Measured properties

[measured] TiS2 (P-3m1, polycrystal, CdI2 type, lattice part, textured polycrystal, in the basal plane, 800 K): thermal conductivity = 1.71 W/(m K)
[measured] TiB2 (ceramic, hot-pressed at 1700 C, no additive, 473 K): thermal conductivity = 68.7 W/(m K)
[measured] Dy (291 K): thermal conductivity = 10.4 W/(m K)
[measured] Mg (P63/mmc, cph, 293 to 373 K): thermal conductivity = 156 W/(m K)
[measured] AlN (P63mc, ceramic, wurtzite, spark plasma sintered with 2 wt% Sm2O3 additive, 1700 C): thermal conductivity = 120 W/(m K)
[measured] LiF (isotopically pure 7Li, 77 K): thermal conductivity = 150 W/(m K)
[measured] Al (average over 200-500 C, 473 to 773 K): thermal conductivity = 229.56 W/(m K)
[measured] Ni (99.99% pure, 100 K): thermal conductivity = 154 W/(m K)
[measured] Ag3.4Mo9Se11 (total, nominal Ag content, 300 K): thermal conductivity = 1.2 W/(m K)
[measured] (Sm0.33Eu0.33Gd0.33)2(Ti0.25Sn0.25Hf0.25Zr0.25)2O7: thermal conductivity = 1.67 W/(m K)
[measured] Cu (oxygen-free electronic grade, 298 K): thermal conductivity = 391 W/(m K)
[measured] Sn (white, 500 K): thermal conductivity = 60 W/(m K)